## Ta (for O, 973 to 1673 K)
Lab-measured results
activation energy of diffusion: 26.7 kcal/mol

## Cu2O (for In, 1073 to 1323 K)
Lab-measured results
activation energy of diffusion: 33.5 kcal/mol